Values from experiment

As measured, KAlSi2O6 (leucite, 298 K) is found to have a standard entropy of 200.08 J/(mol K). NaIO3 (rhombic, 298 K) was studied experimentally, and its standard entropy equals 135 J/(mol K). Cu2SnS3 (298 K) was studied experimentally, and its standard entropy equals 196.3 J/(mol K). As measured, C (graphite, 298 K) is found to have a standard entropy of 5.7 J/(mol K).